Values from experiment

## AgBr (film, at 550 nm)
Measured results
refractive index: 2.25

## SnO2 (at 589 nm, middle principal value)
Measured results
refractive index: 2.001

## MgAl2O4 (Fd-3m, spinel, iron-free members)
Measured results
refractive index: 1.72

## Ba4.5Ca4.5Al9Si12O42(SO4)2(OH)5 (P6/mmm, at 589 nm, wenkite, in the basal plane)
Measured results
refractive index: 1.595

## SiO2 (at 589 nm, tridymite M (monoclinic), synthetic, least principal value)
Measured results
refractive index: 1.469

## AsS (at 671 nm, realgar, greatest principal value)
Measured results
refractive index: 2.62

## GaAs (F-43m, zincblende, at photon energy near the band gap, 300 K)
Measured results
refractive index: 3.655

## Ca(H2PO4)2(H2O) (P-1, at 610 nm, greatest principal value)
Measured results
refractive index: 1.529